Values from experiment

BaLiB9O15 (average over the Ba coordination shell, for Ba-O) by measurement -> bond length 2.878 Å